Measured properties

By experiment, one obtains for KF (194 to 273 K) a volume thermal expansion coefficient of 100 10⁻⁶/K. Measurements on Dy2O3 (Ia-3, Mn2O3 type, 298 K) yield a volume thermal expansion coefficient of 20.4 10⁻⁶/K. By experiment, one obtains for C (P63/mmc, graphite, 1073 K) a volume thermal expansion coefficient of 31.5 10⁻⁶/K. By experiment, one obtains for Ta (Im-3m, bcc, solid at melting point, 3290 K) a volume thermal expansion coefficient of 30.6 10⁻⁶/K. Measurements on GeTe (Fm-3m, NaCl type, average over high-temperature phase range) yield a volume thermal expansion coefficient of 69 10⁻⁶/K. Measurements on Er2Mo3O12 (orthorhombic, 473 to 1073 K) yield a volume thermal expansion coefficient of -18.4 10⁻⁶/K. By experiment, one obtains for NaAlSi3O8 (albite, 297 to 1023 K) a volume thermal expansion coefficient of 29 10⁻⁶/K. By experiment, one obtains for Au (fcc) a volume thermal expansion coefficient of 43.2 10⁻⁶/K. By experiment, one obtains for Al (298 K) a volume thermal expansion coefficient of 72 10⁻⁶/K. By experiment, one obtains for FeSb2 (300 K) a volume thermal expansion coefficient of 61 10⁻⁶/K. Measurements on MgO (300 K) yield a volume thermal expansion coefficient of 32 10⁻⁶/K. By experiment, one obtains for CdS a volume thermal expansion coefficient of 12 10⁻⁶/K. Measurements on Li (solid at melting point) yield a volume thermal expansion coefficient of 180 10⁻⁶/K. By experiment, one obtains for Cu (solid at the melting point) a volume thermal expansion coefficient of 70 10⁻⁶/K. Measurements on WCl6 (195 to 291 K) yield a volume thermal expansion coefficient of 200 10⁻⁶/K. Measurements on Al4.78Si1.22O9.61 (Pbam, mullite, 573 to 1173 K) yield a volume thermal expansion coefficient of 15.8 10⁻⁶/K. By experiment, one obtains for Sc2(MoO4)3 (Pbcn, orthorhombic, Sc2(WO4)3 type, 180 to 300 K) a volume thermal expansion coefficient of -6.3 10⁻⁶/K. By experiment, one obtains for NaAlSi3O8 (albite) a volume thermal expansion coefficient of 27 10⁻⁶/K. Measurements on Tb (297 K) yield a volume thermal expansion coefficient of 31 10⁻⁶/K. By experiment, one obtains for Be (75 K) a volume thermal expansion coefficient of 1.5 10⁻⁶/K. Measurements on HCl (solid) yield a volume thermal expansion coefficient of 620 10⁻⁶/K. Measurements on Mg1.40Fe0.60SiO4 (Pnma, olivine, natural sample, 293 to 973 K) yield a volume thermal expansion coefficient of 36 10⁻⁶/K. By experiment, one obtains for Pb0.4Bi0.6Ti0.4Fe0.6O3 (tetragonal perovskite, 298 to 773 K) a volume thermal expansion coefficient of -39.2 10⁻⁶/K. Measurements on RbI (fcc, 300 K) yield a volume thermal expansion coefficient of 117 10⁻⁶/K. By experiment, one obtains for Pb (293 K) a volume thermal expansion coefficient of 87 10⁻⁶/K. By experiment, one obtains for Cd (283 to 293 K) a volume thermal expansion coefficient of 83.3 10⁻⁶/K. Measurements on MgSiO3 (high-pressure clinoenstatite, 300 K) yield a volume thermal expansion coefficient of 26.4 10⁻⁶/K. By experiment, one obtains for CaCO3 (R-3c, calcite, 298 K) a volume thermal expansion coefficient of 15.4 10⁻⁶/K. Measurements on POBr3 (mean over range, 90 to 194 K) yield a volume thermal expansion coefficient of 240 10⁻⁶/K. By experiment, one obtains for Cu (75 K) a volume thermal expansion coefficient of 22.8 10⁻⁶/K. By experiment, one obtains for Sr0.5Ti2(PO4)3 (powder, NZP type, 298 to 1273 K) a volume thermal expansion coefficient of 19.73 10⁻⁶/K. By experiment, one obtains for Ga (293 K) a volume thermal expansion coefficient of 54 10⁻⁶/K.